Reported measurements

composition	heat capacity (experimental) [J/(mol K)]
La2Al2O6 (298 K)	185.29
B2O3 (crystalline, 298.15 K)	62.05